In the laboratory, CaCO3 (for C-O) shows a bond length of 1.294 Å. In the laboratory, La2S3 (I-43d, Th3P4 type, for La-S) shows a bond length of 3.014 Å. In the laboratory, Pd5B2 (C2/c, Mn5C2 type, average of shortest distances, for Pd-B) shows a bond length of 2.18 Å. In the laboratory, Ge (Fd-3m, diamond structure, for Ge-Ge) shows a bond length of 2.4497 Å. In the laboratory, La0.94Ce0.06FeO3 (orthorhombic perovskite, Fe-O2 bond, for Fe-O) shows a bond length of 1.972 Å. In the laboratory, FeSiF6(H2O)6 (for O-H) shows a bond length of 0.96 Å. According to lab measurements, MgPt(CN)4(H2O)7 (metal-metal distance along chain, for Pt-Pt) has a bond length of 3.155 Å. In the laboratory, NiZr (amorphous, for Zr-Zr) shows a bond length of 3.32 Å. According to lab measurements, K2Al2O(OH)6 (mean of 6 K-O, for K-O) has a bond length of 2.85 Å. According to lab measurements, Ni2Mn1.372Fe0.02In0.608 (powder, fct martensite, from basic fct cell, nanotwin boundaries neglected, for Ni-Mn, 298 K) has a bond length of 2.605 Å. According to lab measurements, Mn2GeO4 (Pbam, delta, Sr2PbO4 type, average over six oxygens of distorted trigonal prism, for Mn-O) has a bond length of 2.19 Å. In the laboratory, U (Im-3m, γ, bcc, for U-U, 1073 K) shows a bond length of 3.061 Å. According to lab measurements, Fe2SiO4 (Pnma, olivine (fayalite), M2 site, polyhedron mean, for Fe-O) has a bond length of 2.179 Å. According to lab measurements, HoCo2Si2 (I4/mmm, ThCr2Si2 type, for Co-Si) has a bond length of 2.271 Å. According to lab measurements, RuO2 (P42/mnm, rutile, two axial bonds of octahedron, for Ru-O) has a bond length of 1.942 Å. In the laboratory, Na3TaF8 (C2/c, mean of eight Ta-F distances, for Ta-F) shows a bond length of 1.98 Å. According to lab measurements, (NH4)2Cu(SO4)2(H2O)6 (water H2O(8), second H, riding-motion corrected, for O-H) has a bond length of 0.993 Å. According to lab measurements, SeZnO3 (Pnma, powder, orthorhombic perovskite, average of short bonds, for Se-O, 298 K) has a bond length of 1.78 Å. In the laboratory, BiF3 (YF3 type, single value for 8-fold coordination, for Bi-F) shows a bond length of 2.38 Å. According to lab measurements, Dy (hcp, for Dy-Dy, 293 K) has a bond length of 3.506 Å. In the laboratory, LaB3O6 (C2/c, shortest, three-coordinated B, for B-O) shows a bond length of 1.31 Å. According to lab measurements, BaCu2Si2O7 (Pnma, shortest of several, for Cu-O) has a bond length of 1.926 Å. In the laboratory, Th2(NO3)6(OH)2(H2O)8 (N-O(1'), metal-coordinated oxygen of one nitrate, for N-O) shows a bond length of 1.23 Å. According to lab measurements, SrCl2 (for Sr-Cl) has a bond length of 3.02 Å.